- Nd2(Co0.7Fe0.3)17: Curie temperature (measured) 1090 K
- Mn0.97V0.03CoGe (polycrystal, first-order magnetostructural FM/PM transition, approximate, at 0.1 T, with thermal hysteresis): Curie temperature (measured) 270 K